Table 1. Forbidden gap of some solids
Material	$E_g$ (eV)
GaP0.5As0.5	2.03
LaRu₂P₂	0
Cd₃P₂	0.55
MoRuP	0